Reported measurements

SiO2 (α-quartz, left-handed) | measured | piezoelectric coefficient e11 0.171 C/m²
Ga0.1Al0.9PO4 | measured | piezoelectric coefficient e11 -0.29 C/m²